Tl5Te3 has no energy gap: it is a metal. Take the energy gap of Tl4SiSe4 to be 1.7 eV. Nb3Tl is metallic, so its energy gap is 0 eV. For Tl2S, the energy gap is 1.2 eV.